[measured] Al0.9639Cu0.0157Zn0.0204 (polycrystal, for Zn, 754 to 855 K): diffusion prefactor D0 = 0.2 cm²/s
[measured] Be (for Cu, along c, 973 to 1273 K): diffusion prefactor D0 = 0.9 cm²/s
[measured] Fe2O3 (R-3c, polycrystal, hematite, 3He, natural, for He): diffusion prefactor D0 = 9e-05 cm²/s
[measured] Pu (ε, for Pu, 773 to 885 K): diffusion prefactor D0 = 0.022 cm²/s
[measured] Zn (for Cd, in the basal plane, 498 to 689 K): diffusion prefactor D0 = 0.12 cm²/s
[measured] Al (for In, 715 to 929 K): diffusion prefactor D0 = 1.2 cm²/s
[measured] Fe (polycrystal, very dilute carbon, near room temperature, for C): diffusion prefactor D0 = 0.008 cm²/s
[measured] Cu (Fm-3m, fcc, for D): diffusion prefactor D0 = 0.0073 cm²/s
[measured] Fe (γ, for Mn): diffusion prefactor D0 = 0.35 cm²/s
[measured] W (for H): diffusion prefactor D0 = 0.0038 cm²/s
[measured] Si (intrinsic, tracer self-diffusion, for Si, 1103 to 1473 K): diffusion prefactor D0 = 20 cm²/s
[measured] Pt (Fm-3m, fcc, for Pt): diffusion prefactor D0 = 0.33 cm²/s
[measured] Fe (Im-3m, polycrystal, α, ferromagnetic, for Mn, 973 to 1033 K): diffusion prefactor D0 = 1.49 cm²/s
[measured] Co (polycrystal, from Tc up to 1519 K, for Mn): diffusion prefactor D0 = 0.011 cm²/s
[measured] Ni (chemical diffusion, 0-0.93 at.% Mo, for Mo, 1423 to 1673 K): diffusion prefactor D0 = 3 cm²/s
[measured] PbSe (1e+18 carriers per cm³, p-type, for Pb, 673 to 1073 K): diffusion prefactor D0 = 5e-06 cm²/s